Values from experiment

Q: What density has been measured for Zn2(PO4)(OH) (P-1, tarbuttite)?
A: 4.12 g/cm³.

Task: give the experimental result for Tm2S3 (novel type, after shock compression).
Answer: density 6.06 g/cm³

Task: give the experimental result for Zn (typical engineering figure).
Answer: density 7.12 g/cm³

Q: What density has been measured for NaVO3 (α, monoclinic, calculated from measured cell)?
A: 2.91 g/cm³.

Q: What density has been measured for Pt0.798Ir0.202?
A: 21.61 g/cm³.

Q: What density has been measured for TiO2 (P42/mnm, rutile)?
A: 4.17 g/cm³.

Task: give the experimental result for UB2 (hexagonal, theoretical density).
Answer: density 12.69 g/cm³

Q: What density has been measured for Ca0.95Yb0.05F2.05 (Fm-3m, ceramic, fluorite)?
A: 3.48 g/cm³.

Task: give the experimental result for Ge (high purity, 300 K).
Answer: density 5.33 g/cm³

Q: What density has been measured for Ge (fcc lattice)?
A: 5.324 g/cm³.

Q: What density has been measured for Na (initial density of shock-test sample)?
A: 0.968 g/cm³.

Q: What density has been measured for ZnO (P63mc, wurtzite, X-ray density)?
A: 5.682 g/cm³.

Task: give the experimental result for Ag2Pb2Pd9S4 (tetragonal, synthetic, calculated from X-ray cell).
Answer: density 9.81 g/cm³

Task: give the experimental result for LiNbO3 (trigonal, 3m).
Answer: density 4.7 g/cm³

Q: What density has been measured for PbCrO4 (crocoite, artificial)?
A: 6.12 g/cm³.

Q: What density has been measured for Zn (near STP)?
A: 7.134 g/cm³.

Task: give the experimental result for TaS2 (6s).
Answer: density 6.85 g/cm³

Task: give the experimental result for Sm4Ge3S12 (hexagonal axes, rhombohedral, calculated from X-ray cell).
Answer: density 4.73 g/cm³

Task: give the experimental result for (NH4)2SO4 (Pnma, mascagnite, calculated from X-ray cell).
Answer: density 1.765 g/cm³

Q: What density has been measured for (Na2O)0.35(B2O3)0.65 (amorphous, annealed glass, batch composition)?
A: 2.384 g/cm³.

Task: give the experimental result for HCl (Fm-3m, β, 107 K).
Answer: density 1.47 g/cm³

Task: give the experimental result for Zn(IO3)2 (298 K).
Answer: density 5.064 g/cm³

Q: What density has been measured for NaCaB5O9(H2O)8 (ulexite, specific gravity of mineral)?
A: 1.95 g/cm³.

Task: give the experimental result for La (α, 293 K).
Answer: density 6.174 g/cm³